Laboratory data

[experimental] CaFeSi2O6 (at 589 nm, hedenbergite, least principal value): refractive index = 1.739
[experimental] Ge (Fd-3m, at 619.9 nm, diamond): refractive index = 5.583
[experimental] MgAl2O4 (at 589 nm, spinel, natural stone): refractive index = 1.718
[experimental] Mg4(CO3)3(OH)2(H2O)3 (at 589 nm, hydromagnesite): refractive index = 1.527
[experimental] KAuCl4(H2O)2 (at 589 nm, least principal value): refractive index = 1.55
[experimental] SiO2 (at 589 nm, keatite (tetragonal), in the basal plane): refractive index = 1.522
[experimental] BaAl2Si6O16(H2O)5 (P21/m, at 589 nm, Ba analog of brewsterite, natural, Italy, slightly impure, greatest principal value): refractive index = 1.528
[experimental] Mg7(SiO4)2(OH)6 (P63, at 589 nm, phase A, middle principal value): refractive index = 1.64
[experimental] NH4Dy(SO4)2(H2O)4 (n_x of biaxial crystal, least principal value): refractive index = 1.527
[experimental] Os (at 1550 nm): refractive index = 2
[experimental] CaAl2Si7O18(H2O)7 (C2/m, at 589 nm, stilbite, middle principal value): refractive index = 1.5
[experimental] Al(UO2)3(PO4)2(OH)3 (at 589 nm, upalite, middle principal value): refractive index = 1.666
[experimental] AlPO4(H2O)2 (at 589 nm, variscite, aggregate mean): refractive index = 1.58
[experimental] MgF2 (at 590 nm, along c): refractive index = 1.3894
[experimental] Gd2(MoO4)3 (at 632.8 nm, orthorhombic, greatest principal value): refractive index = 1.8915
[experimental] SiO2 (at 718.9 nm, quartz, absolute index (relative to vacuum), along c, 228 K): refractive index = 1.5499